## AgGaSe2 (I-42d, chalcopyrite)
Experimental results
thermal conductivity: 0.011 W/(cm K)

## U (273 K)
Experimental results
thermal conductivity: 0.286 W/(cm K)

## Ru (hcp, 283 to 373 K)
Experimental results
thermal conductivity: 1.047 W/(cm K)

## SiO2 (quartz, at 273 or 293 K, along c)
Experimental results
thermal conductivity: 0.133 W/(cm K)

## Np (300 K)
Experimental results
thermal conductivity: 0.06 W/(cm K)

## C (graphite, pyrolytic, typical value, along c, 2000 K)
Experimental results
thermal conductivity: 0.012 W/(cm K)

## Gd (polycrystal, provisional value, 273.2 K)
Experimental results
thermal conductivity: 0.103 W/(cm K)

## C (diamond, type IIb)
Experimental results
thermal conductivity: 13 W/(cm K)

## C (P63/mmc, graphite, along c)
Experimental results
thermal conductivity: 0.03 W/(cm K)

## W (194 K)
Experimental results
thermal conductivity: 1.78 W/(cm K)

## Ho (polycrystal, provisional value, 298.2 K)
Experimental results
thermal conductivity: 0.162 W/(cm K)

## W (high-purity specimen, 1000 K)
Experimental results
thermal conductivity: 1.18 W/(cm K)

## GaAs (77 K)
Experimental results
thermal conductivity: 2.5 W/(cm K)

## BeO (436.1 K)
Experimental results
thermal conductivity: 1.47 W/(cm K)

## BN (polycrystal, hexagonal, pyrolytic BN, along c, 1173 K)
Experimental results
thermal conductivity: 0.028 W/(cm K)

## Al2O3 (R-3c, corundum, along c, 318.6 K)
Experimental results
thermal conductivity: 0.327 W/(cm K)

## CoSb3 (2.2e+17 carriers per cm³, skutterudite, undoped, n-type, 298 K)
Experimental results
thermal conductivity: 0.052 W/(cm K)

## ZnSb (conductivity 556 S/cm, 298 K)
Experimental results
thermal conductivity: 0.03 W/(cm K)

## Fe (commercial purity, ingot iron, 298 K)
Experimental results
thermal conductivity: 0.7 W/(cm K)

## Ti (80 K)
Experimental results
thermal conductivity: 0.339 W/(cm K)

## WC (ceramic, hot-pressed)
Experimental results
thermal conductivity: 0.795 W/(cm K)

## K (Im-3m, bcc, 298 K)
Experimental results
thermal conductivity: 0.96 W/(cm K)

## C (Fd-3m, diamond, type IIa, unirradiated, 450 K)
Experimental results
thermal conductivity: 12.6 W/(cm K)

## BeO
Experimental results
thermal conductivity: 2.1945 W/(cm K)

## Te (273 K)
Experimental results
thermal conductivity: 0.018 W/(cm K)

## Si (cubic)
Experimental results
thermal conductivity: 1.56 W/(cm K)

## Al (average from room temperature to melting point, 298 to 933 K)
Experimental results
thermal conductivity: 2.4 W/(cm K)

## Si (doped about 1e17 cm-3, 300 K)
Experimental results
thermal conductivity: 1.5 W/(cm K)

## V (Im-3m, bcc, 373 K)
Experimental results
thermal conductivity: 0.31 W/(cm K)

## GaN (77 K)
Experimental results
thermal conductivity: 11.9 W/(cm K)

## Al2O3 (sapphire, approximate, near the low-temperature peak, 30 K)
Experimental results
thermal conductivity: 200 W/(cm K)

## Ti (high-purity specimen, 300 K)
Experimental results
thermal conductivity: 0.219 W/(cm K)